{"formula": "LiOH(H2O) (monoclinic (B36))", "source": "experimental", "monoclinic angle β [°]": 110.3}
{"formula": "PbSeO3 (monoclinic)", "source": "experimental", "monoclinic angle β [°]": 112.98}
{"formula": "Bi0.80Tb0.20FeO3 (ceramic, GdFeO3-type orthorhombic, monoclinic perovskite subcell, monoclinic perovskite subcell, nominal composition, coexists with rhombohedral phase, 298 K)", "source": "experimental", "monoclinic angle β [°]": 92.08}
{"formula": "Sn2P2S6 (ferroelectric, Pn, 298 K)", "source": "experimental", "monoclinic angle β [°]": 91.15}
{"formula": "Hg2P2Se6 (monoclinic)", "source": "experimental", "monoclinic angle β [°]": 98.47}
{"formula": "Ni3Sn4 (Ni3Sn4 type)", "source": "experimental", "monoclinic angle β [°]": 105.22}
{"formula": "Y2Ti2SiO9 (trimounsite-(Y), natural mineral)", "source": "experimental", "monoclinic angle β [°]": 95.62}
{"formula": "NdPO4 (monazite)", "source": "experimental", "monoclinic angle β [°]": 103.68}
{"formula": "LaB8O11(OH)5", "source": "experimental", "monoclinic angle β [°]": 90.061}
{"formula": "Cs2Mg(MoO4)2(H2O)4", "source": "experimental", "monoclinic angle β [°]": 122.28}
{"formula": "V3O5 (low-temperature phase, just below the structural transition, 428 K)", "source": "experimental", "monoclinic angle β [°]": 109.1}
{"formula": "NiSeO3(H2O)2 (ahlfeldite)", "source": "experimental", "monoclinic angle β [°]": 99}